{"formula": "Ru (atomisation enthalpy at 298 K, 298 K)", "source": "measured", "cohesive energy [kJ/mol]": 651}
{"formula": "GaN", "source": "measured", "cohesive energy [kJ/mol]": 901}
{"formula": "Mn (standard enthalpy of formation of gaseous atoms)", "source": "measured", "cohesive energy [kJ/mol]": 279.1}
{"formula": "Mg (sublimation enthalpy to gaseous atoms)", "source": "measured", "cohesive energy [kJ/mol]": 150}
{"formula": "As (atomization enthalpy of standard state, 298 K)", "source": "measured", "cohesive energy [kJ/mol]": 302.5}
{"formula": "Bi (enthalpy of formation of monatomic gas at 298 K, 298.15 K)", "source": "measured", "cohesive energy [kJ/mol]": 207.1}
{"formula": "Ta (enthalpy of atomisation at 298 K, 298 K)", "source": "measured", "cohesive energy [kJ/mol]": 786.1}
{"formula": "Zr (enthalpy of formation of monatomic gas at 298 K, 298 K)", "source": "measured", "cohesive energy [kJ/mol]": 600}
{"formula": "Pb (standard sublimation enthalpy, 298 K)", "source": "measured", "cohesive energy [kJ/mol]": 195.2}
{"formula": "Cd (standard enthalpy of atomisation from the element's standard state, not 0 K energy)", "source": "measured", "cohesive energy [kJ/mol]": 112}
{"formula": "U (enthalpy of formation of the gas at 298 K, 298 K)", "source": "measured", "cohesive energy [kJ/mol]": 533}
{"formula": "Se (trigonal, standard enthalpy of atomisation, 298 K)", "source": "measured", "cohesive energy [kJ/mol]": 227.1}
{"formula": "K (enthalpy of atomization)", "source": "measured", "cohesive energy [kJ/mol]": 89}
{"formula": "KNO3 (298 K)", "source": "measured", "cohesive energy [kJ/mol]": 1804.1}
{"formula": "Sr (enthalpy of atomization at room temperature, 298 K)", "source": "measured", "cohesive energy [kJ/mol]": 165}
{"formula": "C (Fd-3m, diamond)", "source": "measured", "cohesive energy [kJ/mol]": 712.3}